Reported measurements

Experiment gives Al2O3 (film, anodic oxide in electrolytic capacitor) a static permittivity of 8.5.